Ag was studied experimentally, and its Vickers hardness equals 25 kgf/mm². As measured, TiN (film, reactively sputtered, 0 V substrate bias, 50 gf load, 298 K) is found to have a Vickers hardness of 1440 kgf/mm².